Experimental results

In the laboratory, KNO3 (II, tensor component alpha22, 93 to 293 K) shows a linear thermal expansion coefficient of 20 10⁻⁶/K.

In the laboratory, Rh2O3 (in the basal plane, 300 K) shows a linear thermal expansion coefficient of 5.35 10⁻⁶/K.

In the laboratory, NaBrO3 (303 K) shows a linear thermal expansion coefficient of 31.7 10⁻⁶/K.

According to lab measurements, W2B5 (hexagonal) has a linear thermal expansion coefficient of 8.64 10⁻⁶/K.

In the laboratory, Ti4C2S2 (Ti4C2S2 type, hexagonal, along c, 298 to 1222 K) shows a linear thermal expansion coefficient of 8.82 10⁻⁶/K.

According to lab measurements, Si3N4 (hexagonal, along c, 293 to 400 K) has a linear thermal expansion coefficient of 2.1 10⁻⁶/K.

In the laboratory, Al2O3 (ceramic, α, 293 to 1273 K) shows a linear thermal expansion coefficient of 8.6 10⁻⁶/K.

According to lab measurements, Pt (273 to 673 K) has a linear thermal expansion coefficient of 9.4 10⁻⁶/K.

According to lab measurements, Zr has a linear thermal expansion coefficient of 6.11 10⁻⁶/K.

In the laboratory, LiNbO3 (R3c, congruent composition, along a, 300 K) shows a linear thermal expansion coefficient of 14.1 10⁻⁶/K.

In the laboratory, Al6Si2O13 (mullite, along a, 573 to 1273 K) shows a linear thermal expansion coefficient of 3.9 10⁻⁶/K.

According to lab measurements, Mn (I-43m, α, recommended value, 500 K) has a linear thermal expansion coefficient of 27 10⁻⁶/K.